Measured properties

compound, source, thermal conductivity [W/(m K)]
HfO2 (monoclinic), measured, 1.1
"Mg2SiO4 (Pnma, forsterite)", measured, 5.6
"La3S4 (approximate, 300 K)", measured, 2.5
Ag (273 K), measured, 444
"Cu26Cr2Ge6S32 (P-43n, polycrystal, colusite, lattice part, 700 K)", measured, 0.5
"Cu (99.9% pure, 473 K)", measured, 372
"C (graphite, pyrolytic, along c, 800 K)", measured, 3.2
"B4C (ceramic, hot pressed, typical value)", measured, 16
"Nb (polycrystal, 100 K)", measured, 53
Cu0.893Ni0.107 (293 K), measured, 58
GaSe (in the basal plane), measured, 9
"SiO2 (quartz, along c, 400 K)", measured, 7.6
S (typical approximate value), measured, 0.22
Zr (273 to 373 K), measured, 19
"Si (at unstated reference temperature, 300-400 K range)", measured, 148
"C (Fd-3m, diamond, CVD, 300 K)", measured, 2000